- NaBO2: heat of fusion (lab-measured) 36 kJ/mol
- Zn3P2: heat of fusion (lab-measured) 163 kJ/mol
- Sn (I41/amd, β (white tin), tetragonal): heat of fusion (lab-measured) 7.2 kJ/mol
- Sn (white): heat of fusion (lab-measured) 7.2 kJ/mol